Experimental results

[experimental] SnTe (cubic, 270 K): linear thermal expansion coefficient = 21 10⁻⁶/K
[experimental] In0.64Tl0.36 (50 wt% In, well-annealed alloy, provisional values, 100 K): linear thermal expansion coefficient = 22 10⁻⁶/K